Values from experiment

## Pb (Fm-3m, fcc, 300 K)
Experimental results
elastic constant C44: 14.8 GPa

## Mg (extrapolated to 0 K, 0 K)
Experimental results
elastic constant C44: 18.4 GPa

## SiO2 (quartz, 293 K)
Experimental results
elastic constant C44: 57.1 GPa

## CaCO3 (R-3c, calcite)
Experimental results
elastic constant C44: 34.1 GPa

## GaP (F-43m, zinc blende, 300 K)
Experimental results
elastic constant C44: 70.33 GPa

## Ni
Experimental results
elastic constant C44: 119.6 GPa

## CuZn (bcc, ordered)
Experimental results
elastic constant C44: 82.4 GPa

## ZnSe (cubic)
Experimental results
elastic constant C44: 39.6 GPa

## SrTiO3 (Pm-3m, cubic perovskite, 298 K)
Experimental results
elastic constant C44: 124 GPa

## ScAlO3 (orthorhombic perovskite, orthorhombic axes, Pbnm setting)
Experimental results
elastic constant C44: 179 GPa

## UO2 (298 K)
Experimental results
elastic constant C44: 59.7 GPa

## KCl (Fm-3m, NaCl structure, adiabatic, 298 K)
Experimental results
elastic constant C44: 6.33 GPa

## Be (hexagonal)
Experimental results
elastic constant C44: 154.9 GPa

## Ni (zero magnetic field, 298 K)
Experimental results
elastic constant C44: 122 GPa

## Ne (solid, 4.7 K)
Experimental results
elastic constant C44: 1 GPa

## V (cubic, 150 K)
Experimental results
elastic constant C44: 44.18 GPa